Fe (γ, 0.4 wt% C, for C, 1273 to 1473 K) was studied experimentally, and its diffusion prefactor D0 equals 0.07 cm²/s.